Laboratory data

[experimental] AlN (hcp): unit cell = a = 3.114 Å, c = 4.985 Å
[experimental] (NH4)6P4O13(H2O)2: unit cell = a = 13.426 Å, b = 11.874 Å, c = 6.524 Å
[experimental] TiSi2 (C49): unit cell = a = 3.6 Å, b = 13.76 Å, c = 3.6 Å
[experimental] MgCuSn (cubic, CaF2-related): unit cell = a = 6.22 Å